Nb3B2 is a metal (Eg = 0 eV). With a band gap of about 4.0 eV, lithium metaniobate (LiNbO3) is a wide-gap material. Nb3Te has no band gap: it is a metal. For NbPS, the band gap is zero.